Task: give the experimental result for Co0.08Pd0.92 (dilute 57Fe impurity from 57Co source, for Fe, 88 K).
Answer: hyperfine field 33 T

Q: What hyperfine field has been measured for GdMn2 (for Mn, 4.2 K)?
A: 12.9 T.

Task: give the experimental result for EuC6 (stage-1 graphite intercalation compound, for Eu, 4.2 K).
Answer: hyperfine field 10.7 T

Task: give the experimental result for Nd3Fe24.5Cr4.5 (average over Fe sites, for Fe, 4.2 K).
Answer: hyperfine field 19.9 T

Task: give the experimental result for SrFe12O19 (powder, M-type hexagonal ferrite, 4f2 octahedral site, for Fe, 298 K).
Answer: hyperfine field 51.62 T

Q: What hyperfine field has been measured for Fe3O3.996 (powder, magnetite, tetrahedral Fe3+ site, slightly oxygen-deficient, for Fe, 623 K)?
A: 38.2 T.

Task: give the experimental result for Fe3Sn (P63/mmc, DO19, for Fe, 473 K).
Answer: hyperfine field 23.1 T

Q: What hyperfine field has been measured for Pt0.03Co0.97 (at 195Pt nucleus, field negative, for Pt, 4.2 K)?
A: 86 T.

Q: What hyperfine field has been measured for LaFeAsO (powder, for Fe, 4.2 K)?
A: 5.3 T.

Q: What hyperfine field has been measured for GdCo11.8Fe0.2B6 (18h site, sextet h3, for Fe, 4.2 K)?
A: 16.7 T.

Task: give the experimental result for TbCo3FeB (6i1 site, for Fe, 85 K).
Answer: hyperfine field 12.9 T

Task: give the experimental result for Fe (for Fe, 4.2 K).
Answer: hyperfine field 33.93 T

Q: What hyperfine field has been measured for SrFe10SnZnO19 (powder, hexagonal ferrite, 4f2 octahedral site, for Fe, 293 K)?
A: 48.32 T.

Task: give the experimental result for FeOOH (δ', for Fe, 10 K).
Answer: hyperfine field 52.3 T

Q: What hyperfine field has been measured for Fe (Im-3m, α, for Fe, 4.2 K)?
A: 33.9 T.

Task: give the experimental result for YCo12B6 (18h site, for Co, 4.2 K).
Answer: hyperfine field 7.55 T